[measured] Al2SiO4F2 (at 589 nm, topaz, natural crystal, least principal value): refractive index = 1.6
[measured] BeO (typical value, along c): refractive index = 1.7
[measured] Al (at 200 nm, 298 K): refractive index = 0.12
[measured] AsS (at 671 nm, realgar, least principal value): refractive index = 2.5
[measured] Tl0.97K0.03Al(SO4)2(H2O)12 (at 431 nm, alum, 283 to 296 K): refractive index = 1.5
[measured] TiO2 (film, at 550 nm): refractive index = 2.4
[measured] KAg(CN)2 (at 589 nm, greatest principal value): refractive index = 1.6
[measured] ZnS (at 589.3 nm, uniaxial crystal, in the basal plane): refractive index = 2.4
[measured] FeO(OH) (Pnma, at 589 nm, goethite, least principal value): refractive index = 2.3
[measured] CaAl2Si6O16(H2O)5 (at 589 nm, epistilbite, greatest principal value): refractive index = 1.5
[measured] NH4HF2 (Pmna, at 589 nm, middle principal value, 293 K): refractive index = 1.4
[measured] Pb5(GeO4)(VO4)2 (at 633 nm, along c): refractive index = 2.3
[measured] NaAlSi2O6 (polycrystal, at 589 nm, jadeite, aggregate mean, approximate): refractive index = 1.7
[measured] H2O (P63/mmc, at 400 nm, ice Ih, 233 K): refractive index = 1.3
[measured] ZrF4 (at 589 nm, monoclinic, middle principal value): refractive index = 1.6
[measured] MnSO4(H2O) (at 589 nm, szmikite): refractive index = 1.6
[measured] AgCl (at 10600 nm, cubic): refractive index = 2
[measured] Zn2AsO4(OH) (at 589 nm, paradamite, least principal value): refractive index = 1.7
[measured] Ca2Mg5Si8O22F2 (at 589 nm, fluor-tremolite, monoclinic, least principal value): refractive index = 1.6
[measured] CdSe (P63mc, wurtzite, far infrared, below TO phonon (static), in the basal plane, 298 K): refractive index = 3
[measured] LiB3O5 (Pna21, at 1064 nm, middle principal value, 298 K): refractive index = 1.6
[measured] CaCO3 (R-3c, at 435.8 nm, calcite, along c, 291 K): refractive index = 1.5
[measured] Na12Mg7(SO4)13(H2O)15 (at 589 nm, loweite, in the basal plane): refractive index = 1.5
[measured] Ge2N2O (film, GeO2 layer nitrided by long ammonia anneal): refractive index = 1.8